## Mo2C (293 to 1273 K)
Lab-measured results
linear thermal expansion coefficient: 6.2 10⁻⁶/K

## AgBr (300 K)
Lab-measured results
linear thermal expansion coefficient: 33.8 10⁻⁶/K